- GeS2 (3d, for Ge): core-level binding energy (measured) 30.5 eV
- SiO2 (amorphous, film, 2p, vapour deposited, for Si): core-level binding energy (measured) 103.4 eV
- W (3p3/2, for W): core-level binding energy (measured) 2278 eV
- LiNi0.5Mn1.5O4 (spinel, 2p3/2, for Mn): core-level binding energy (measured) 642.4 eV
- Sm (5p, for Sm): core-level binding energy (measured) 21.3 eV
- PbO (film, 4f7/2, oxide layer in junction, for Pb): core-level binding energy (measured) 138.2 eV
- Ag (3s, for Ag): core-level binding energy (measured) 718.9 eV
- Fe (2p3/2, apparently relative to vacuum level, for Fe): core-level binding energy (measured) 712.05 eV
- Ni0.985Sb0.015 (3d5/2, relative to Fermi level, for Sb): core-level binding energy (measured) 529.17 eV
- SiC (P63mc, (0001) face, 2H, Si 2p, relative to valence band maximum, not Fermi level, for Si): core-level binding energy (measured) 99.5 eV
- Ga (3d, for Ga): core-level binding energy (measured) 18.7 eV
- Ag0.49Au0.51 (3p1/2, for Ag): core-level binding energy (measured) 603.7 eV
- Dy (3d3/2 (M4), relative to Fermi level, for Dy): core-level binding energy (measured) 1335 eV
- B (B 1s, relative to Fermi level, for B): core-level binding energy (measured) 187 eV
- C (K (1s), for C): core-level binding energy (measured) 284 eV
- Pm (4d, for Pm): core-level binding energy (measured) 121 eV